Values from experiment

[lab-measured] In0.53Ga0.47As (300 K): electron mobility = 12000 cm²/(V s)
[lab-measured] HgI2 (in the basal plane, drift, 298 K): electron mobility = 65 cm²/(V s)
[lab-measured] Al (Hall mobility, conductivity times Hall coefficient, Hall): electron mobility = 13 cm²/(V s)
[lab-measured] ZnO (film, 6.3e+18 carriers per cm³, undoped, sputtered on c-sapphire at 300 °C, Hall): electron mobility = 28 cm²/(V s)
[lab-measured] GaN (peak value over temperature, well below room temperature, n-type bulk, low compensation, Hall): electron mobility = 7386 cm²/(V s)
[lab-measured] HgTe (F-43m, sphalerite, 298 K): electron mobility = 25000 cm²/(V s)
[lab-measured] InP (film, 1e+14 carriers per cm³, approximate, lightly n-doped MOVPE epilayer): electron mobility = 5500 cm²/(V s)
[lab-measured] GaN (film, 7e+17 carriers per cm³, n-type, MOCVD layer on 6H-SiC): electron mobility = 380 cm²/(V s)
[lab-measured] InP (purest material, drift, 300 K): electron mobility = 5900 cm²/(V s)
[lab-measured] C (Fd-3m, diamond, approximate value, drift, 298 K): electron mobility = 2000 cm²/(V s)
[lab-measured] ZnS (F-43m, zinc blende, 300 K): electron mobility = 165 cm²/(V s)
[lab-measured] Ga2O3 (film, β, Si-doped n-type, LPCVD on 0° off-axis c-sapphire, rotational domains, Hall, 298 K): electron mobility = 12.26 cm²/(V s)